Laboratory data

[measured] Cu (Fm-3m, fcc, for Cu-Cu, 298 K): bond length = 2.6 Å
[measured] LiNbO3 (shorter of two Nb-O bonds, for Nb-O): bond length = 1.9 Å
[measured] ZrC (Fm-3m, rock salt (B1), for Zr-C): bond length = 2.3 Å
[measured] La (Fm-3m, fcc, for La-La): bond length = 3.7 Å